Reported measurements

formula	standard entropy (lab-measured) [J/(mol K)]
Ni(OH)2 (298 K)	79.5
KSCN (298.15 K)	124
Ca2Mg5Si8O22F2 (C2/m, fluor-tremolite, 298 K)	541.4
PuO1.5 (hexagonal, 298 K)	81.5
MoO3 (orthorhombic, 298 K)	77.7
CsO2 (298 K)	146.44
S (α, orthorhombic, 298.15 K)	31.8
SrCO3 (strontianite, 298.15 K)	97.2
ThC2 (298 K)	70.3
Tl2O3 (298 K)	140.26
BaCO3 (Pnma, witherite, 298 K)	112.2
AlF3 (298 K)	66.5
Pd (Fm-3m, fcc, 298 K)	37.823
UO2.3333 (α, 298.15 K)	82.17
Ge (diamond, 298 K)	31.1
SrH2 (298 K)	54